{"formula": "NH4LiSO4 (285.15 K)", "source": "experimental", "elastic constant C44 [GPa]": 15.47}
{"formula": "Al2O3 (R-3c, corundum, adiabatic)", "source": "experimental", "elastic constant C44 [GPa]": 147}
{"formula": "Zr (298 K)", "source": "experimental", "elastic constant C44 [GPa]": 32}
{"formula": "Ar (fcc, 10 K)", "source": "experimental", "elastic constant C44 [GPa]": 2.25}
{"formula": "CaF2 (fluorspar, 298 K)", "source": "experimental", "elastic constant C44 [GPa]": 36.1}
{"formula": "La (Im-3m, bcc, bcc phase, stabilised by temperature)", "source": "experimental", "elastic constant C44 [GPa]": 10}
{"formula": "Si", "source": "experimental", "elastic constant C44 [GPa]": 79.59}
{"formula": "Al2O3 (R-3c, sapphire (corundum), 298 K)", "source": "experimental", "elastic constant C44 [GPa]": 146}
{"formula": "Si", "source": "experimental", "elastic constant C44 [GPa]": 79.53}
{"formula": "BeO (bromellite, 298 K)", "source": "experimental", "elastic constant C44 [GPa]": 153}
{"formula": "Fe", "source": "experimental", "elastic constant C44 [GPa]": 116.4}
{"formula": "KCl0.28Br0.72 (303 K)", "source": "experimental", "elastic constant C44 [GPa]": 5}
{"formula": "Si (cubic)", "source": "experimental", "elastic constant C44 [GPa]": 79.56}
{"formula": "Mg (hexagonal close-packed, shear modulus in the glide system, 1/s44)", "source": "experimental", "elastic constant C44 [GPa]": 16.67}
{"formula": "Ba", "source": "experimental", "elastic constant C44 [GPa]": 9.5}
{"formula": "Si (Fd-3m, diamond, adiabatic, 298 K)", "source": "experimental", "elastic constant C44 [GPa]": 79.619}
{"formula": "Cd", "source": "experimental", "elastic constant C44 [GPa]": 20}
{"formula": "SiO2 (coesite, 298 K)", "source": "experimental", "elastic constant C44 [GPa]": 68}
{"formula": "KCl0.205Br0.795 (298 K)", "source": "experimental", "elastic constant C44 [GPa]": 5.3}
{"formula": "Ni3Al (Pm-3m, L1_2, extrapolated to 0 K, 0 K)", "source": "experimental", "elastic constant C44 [GPa]": 132}
{"formula": "CaF2 (473 K)", "source": "experimental", "elastic constant C44 [GPa]": 32.05}
{"formula": "Ag (Fm-3m, fcc, 298 K)", "source": "experimental", "elastic constant C44 [GPa]": 45.4}
{"formula": "Ru (hexagonal, 298 K)", "source": "experimental", "elastic constant C44 [GPa]": 180.6}
{"formula": "BaTiO3", "source": "experimental", "elastic constant C44 [GPa]": 54.3}